Values from experiment

Task: give the experimental result for CaCO3 (aragonite, 298 K).
Answer: formation enthalpy -1207.4 kJ/mol

Task: give the experimental result for GeO2 (crystal II, 298.15 K).
Answer: formation enthalpy -580.2 kJ/mol

Task: give the experimental result for Ni0.3Pt0.7 (298 K).
Answer: formation enthalpy -7.238 kJ/mol

Task: give the experimental result for TiO (s-A, 298 K).
Answer: formation enthalpy -519.61 kJ/mol

Q: What formation enthalpy has been measured for LiCl (standard enthalpy)?
A: -409 kJ/mol.

Q: What formation enthalpy has been measured for Ag2CrO4 (298 K)?
A: -731.74 kJ/mol.

Task: give the experimental result for InI3 (298 K).
Answer: formation enthalpy -238 kJ/mol

Q: What formation enthalpy has been measured for BiOCl (298 K)?
A: -365.3 kJ/mol.

Q: What formation enthalpy has been measured for CaAl2Si4O12(H2O)4 (laumontite, 298 K)?
A: -7251 kJ/mol.

Q: What formation enthalpy has been measured for Ni5P2 (298 K)?
A: -436 kJ/mol.

Q: What formation enthalpy has been measured for Ba3N2?
A: -376.6 kJ/mol.

Q: What formation enthalpy has been measured for NH4NO3 (II, 291 K)?
A: -363 kJ/mol.

Q: What formation enthalpy has been measured for ZnMn2O4 (hetaerolite, 298.15 K)?
A: -1337 kJ/mol.

Task: give the experimental result for TlOH (298 K).
Answer: formation enthalpy -238.1 kJ/mol

Q: What formation enthalpy has been measured for (NH4)2PtCl4 (tetragonal)?
A: -803 kJ/mol.

Task: give the experimental result for BiI3 (298 K).
Answer: formation enthalpy -150 kJ/mol

Task: give the experimental result for Al(OH)3 (monoclinic, 298.15 K).
Answer: formation enthalpy -1295 kJ/mol

Task: give the experimental result for Cu2O (298 K).
Answer: formation enthalpy -171.5 kJ/mol

Task: give the experimental result for CaC2 (298 K).
Answer: formation enthalpy -63 kJ/mol

Q: What formation enthalpy has been measured for As2O3 (octahedral, 298 K)?
A: -655.2 kJ/mol.

Q: What formation enthalpy has been measured for BaS (298 K)?
A: -460 kJ/mol.

Task: give the experimental result for MnBi (NiAs type, 298 K).
Answer: formation enthalpy -20.1 kJ/mol

Task: give the experimental result for LiClO4 (298.15 K).
Answer: formation enthalpy -380.74 kJ/mol

Task: give the experimental result for Pr2(SeO3)3 (298.15 K).
Answer: formation enthalpy -2856.8 kJ/mol